Reported measurements

Experiment gives NH4H2PO4 (for H) an activation energy of ionic conduction of 0.48 eV.
Experiment gives Ce0.9Ca0.1O1.9 (fluorite, in 100% oxygen, constant for 0.01-0.14 CaO, for O) an activation energy of ionic conduction of 0.62 eV.
Experiment gives Li1.8N0.4Cl0.6 (for Li) an activation energy of ionic conduction of 0.49 eV.
Experiments find that (ZrO2)0.91(Y2O3)0.09 (ceramic, cubic stabilised zirconia, for O) has an activation energy of ionic conduction of 0.8 eV.
Experiments find that Ce0.8Sm0.15Ca0.04Ba0.01O1.875 (ceramic, total conductivity in air, oxygen content nominal, for O, 873 to 1173 K) has an activation energy of ionic conduction of 0.82 eV.
Experiment gives La0.4Pr0.4Sr0.2Ga0.8Mg0.2O2.8 (ceramic, perovskite, total conductivity in air, partly electronic, for O) an activation energy of ionic conduction of 0.91 eV.
Experiments find that Na3PS4 (for Na) has an activation energy of ionic conduction of 0.28 eV.
Experiment gives Li2B4O7 (above 390 K, motion only, for Li, along c) an activation energy of ionic conduction of 0.36 eV.
Experiment gives SiO2 (amorphous, film, from ion drift mobility, dry O2 and O2 + 10% HCl oxides on Si, for Na, 313 to 473 K) an activation energy of ionic conduction of 0.66 eV.
Experiments find that PbF2 (β, for F) has an activation energy of ionic conduction of 0.48 eV.
Experiment gives La0.8Sr0.2Ga0.9Mg0.1O2.85 (perovskite, extrinsic, acceptor-doped, for O) an activation energy of ionic conduction of 0.95 eV.
Experiment gives Li6PS5Br (polycrystal, solution-synthesised, sintered at 550 C, for Li) an activation energy of ionic conduction of 0.3 eV.